Reported measurements

By experiment, one obtains for LiH (298 K) a formation enthalpy of -90 kJ/mol.
By experiment, one obtains for Fe3O4 a formation enthalpy of -1123 kJ/mol.
By experiment, one obtains for AgBr (298 K) a formation enthalpy of -99.5 kJ/mol.
Measurements on SnSb2Te4 (298 K) yield a formation enthalpy of -143.6 kJ/mol.
Measurements on Fe0.95O (298 K) yield a formation enthalpy of -266.9 kJ/mol.
By experiment, one obtains for CaH2 (orthorhombic, 298 K) a formation enthalpy of -181.6 kJ/mol.
Measurements on LaF3 yield a formation enthalpy of -1700 kJ/mol.
Measurements on Al2Si2O5(OH)4 (kaolinite, 298 K) yield a formation enthalpy of -4133 kJ/mol.
Measurements on MoC (simple hexagonal, 298 K) yield a formation enthalpy of -8.4 kJ/mol.
Measurements on RbO2 (298 K) yield a formation enthalpy of -278.7 kJ/mol.
Measurements on HgO yield a formation enthalpy of -91.3 kJ/mol.
By experiment, one obtains for RbF (298 K) a formation enthalpy of -549.3 kJ/mol.
Measurements on TiBr4 (Pa-3, D1_1, 298 K) yield a formation enthalpy of -619.7 kJ/mol.
Measurements on SbBr3 (298 K) yield a formation enthalpy of -260 kJ/mol.
By experiment, one obtains for SrSeO4 (derived via ionic enthalpies, possible systematic error, 298.15 K) a formation enthalpy of -1152.7 kJ/mol.
By experiment, one obtains for Ag2PtBr6 (298 K) a formation enthalpy of -398 kJ/mol.
Measurements on Gd2O3 (monoclinic, 298 K) yield a formation enthalpy of -1815.6 kJ/mol.
Measurements on Al2O3 (corundum, 298 K) yield a formation enthalpy of -1675.7 kJ/mol.
Measurements on TlBr (298 K) yield a formation enthalpy of -172.3 kJ/mol.
By experiment, one obtains for HgTe (F-43m, coloradoite, 298 K) a formation enthalpy of -31.8 kJ/mol.
Measurements on GeTe (trigonal, 298 K) yield a formation enthalpy of -48.5 kJ/mol.
Measurements on ScN (298 K) yield a formation enthalpy of -285 kJ/mol.
By experiment, one obtains for MgAl2O4 (Fd-3m, spinel, 298 K) a formation enthalpy of -2310.4 kJ/mol.
By experiment, one obtains for MnP (Pnma, B31, 298 K) a formation enthalpy of -113 kJ/mol.
By experiment, one obtains for Fe5Al2Si3O10(OH)8 (daphnite (chamosite), 298 K) a formation enthalpy of -7117 kJ/mol.
Measurements on MgSiO3 (P21/c, clinoenstatite, 298.15 K) yield a formation enthalpy of -1545 kJ/mol.
Measurements on Hg2Br2 (β, tetragonal, 298.15 K) yield a formation enthalpy of -206.94 kJ/mol.
Measurements on HgS (α (cinnabar), 298 K) yield a formation enthalpy of -58.2 kJ/mol.
By experiment, one obtains for MnO (298 K) a formation enthalpy of -389.5 kJ/mol.
By experiment, one obtains for Cu2S (chalcocite, 298.15 K) a formation enthalpy of -80.115 kJ/mol.
By experiment, one obtains for VI3 (298 K) a formation enthalpy of -280.5 kJ/mol.
Measurements on GeP (298 K) yield a formation enthalpy of -27.2 kJ/mol.